{"formula": "CaZn5 (ξ)", "source": "lab-measured", "formation enthalpy [kJ/mol]": -138.1}
{"formula": "MnI2(H2O)6", "source": "lab-measured", "formation enthalpy [kJ/mol]": -2055}
{"formula": "TiO2 (298 K)", "source": "lab-measured", "formation enthalpy [kJ/mol]": -945}
{"formula": "ScI3 (298 K)", "source": "lab-measured", "formation enthalpy [kJ/mol]": -531.7}
{"formula": "Fe(OH)3 (precipitate, 298 K)", "source": "lab-measured", "formation enthalpy [kJ/mol]": -823}
{"formula": "NaHF2 (298 K)", "source": "lab-measured", "formation enthalpy [kJ/mol]": -920.27}
{"formula": "NiTi2 (cubic, 298 K)", "source": "lab-measured", "formation enthalpy [kJ/mol]": -80.8}
{"formula": "Cr2O3 (298 K)", "source": "lab-measured", "formation enthalpy [kJ/mol]": -1134.7}
{"formula": "NaNO3 (298 K)", "source": "lab-measured", "formation enthalpy [kJ/mol]": -466.3}
{"formula": "KOH", "source": "lab-measured", "formation enthalpy [kJ/mol]": -429.69}
{"formula": "Zn3P2 (tetragonal)", "source": "lab-measured", "formation enthalpy [kJ/mol]": -195}
{"formula": "WO3 (293 K)", "source": "lab-measured", "formation enthalpy [kJ/mol]": -803}
{"formula": "V5Si3 (298 K)", "source": "lab-measured", "formation enthalpy [kJ/mol]": -400}
{"formula": "YbCl3 (monoclinic, 298 K)", "source": "lab-measured", "formation enthalpy [kJ/mol]": -961.1}
{"formula": "Fe3O4", "source": "lab-measured", "formation enthalpy [kJ/mol]": -1090}
{"formula": "BaTiO3 (298 K)", "source": "lab-measured", "formation enthalpy [kJ/mol]": -1659.8}
{"formula": "SnO2", "source": "lab-measured", "formation enthalpy [kJ/mol]": -578.5}
{"formula": "(MgSO3)3(NH4)2SO3(H2O)6 (298 K)", "source": "lab-measured", "formation enthalpy [kJ/mol]": -5770.7}
{"formula": "CaMg(SiO3)2 (diopside, 298.15 K)", "source": "lab-measured", "formation enthalpy [kJ/mol]": -3203.3}
{"formula": "CrO3 (298 K)", "source": "lab-measured", "formation enthalpy [kJ/mol]": -578.6}
{"formula": "KAlSi3O8 (adularia, 298 K)", "source": "lab-measured", "formation enthalpy [kJ/mol]": -3853}
{"formula": "MgSO3(H2O)3 (orthorhombic, 298 K)", "source": "lab-measured", "formation enthalpy [kJ/mol]": -1931.8}
{"formula": "FeAl (Pm-3m, B2)", "source": "lab-measured", "formation enthalpy [kJ/mol]": -50}
{"formula": "PdBr2 (298.15 K)", "source": "lab-measured", "formation enthalpy [kJ/mol]": -124}
{"formula": "SrCl2(H2O)2 (298 K)", "source": "lab-measured", "formation enthalpy [kJ/mol]": -1438}
{"formula": "BaMoO4", "source": "lab-measured", "formation enthalpy [kJ/mol]": -1548}
{"formula": "TiO (s-A (low-temperature), 298 K)", "source": "lab-measured", "formation enthalpy [kJ/mol]": -519.61}
{"formula": "CuCl2", "source": "lab-measured", "formation enthalpy [kJ/mol]": -223.6}
{"formula": "TeBr4 (298.15 K)", "source": "lab-measured", "formation enthalpy [kJ/mol]": -190.4}
{"formula": "CaAl2SiO6 (C2/c, Ca-Tschermak clinopyroxene, 298 K)", "source": "lab-measured", "formation enthalpy [kJ/mol]": -3298.8}
{"formula": "Mo2N (fcc)", "source": "lab-measured", "formation enthalpy [kJ/mol]": -81.6}
{"formula": "TaC0.724 (298 K)", "source": "lab-measured", "formation enthalpy [kJ/mol]": -113.5}